Values from experiment

composition	unit cell (measured)
Cu3Ge	a = 2.64 Å, c = 4.21 Å
AuSb2 (Pa-3, C2)	a = 6.658 Å
Cu4SnS4	a = 13.558 Å, b = 7.681 Å, c = 6.412 Å
YAlO3 (Pbnm setting)	a = 5.176 Å, b = 5.307 Å, c = 7.355 Å
CdAl2Se4 (thiogallate)	a = 5.746 Å, c = 10.68 Å
SnS (Cl-doped, below 2% Cl)	a = 11.179 Å, b = 3.971 Å, c = 4.314 Å
TiGa (P4/mmm, L1_0)	a = 3.968 Å, c = 3.97 Å
YbTe (Fm-3m)	a = 6.359 Å
CsSc(B2P3O11(OH)3) (orthorhombic)	c = 10.384 Å
ThAg2 (P6/mmm, AlB2 type)	a = 4.837 Å, c = 3.353 Å
Ca2Al2.16Fe0.84Si3O12(OH) (epidote)	a = 8.888 Å, b = 5.628 Å, c = 10.152 Å
Mg3B7O13Cl (boracite (orthorhombic))	a = 8.54 Å, b = 8.54 Å, c = 12.07 Å
Pr(OH)2Cl (1s monoclinic)	b = 3.91 Å
CeAu1.25Ga2.75 (I4/mmm, BaAl4 type)	a = 4.33 Å, c = 10.726 Å
Al(OH)3 (nordstrandite)	a = 5.114 Å, b = 5.082 Å, c = 5.127 Å
MnCrF5 (orthorhombic)	a = 15.486 Å, b = 7.381 Å, c = 6.291 Å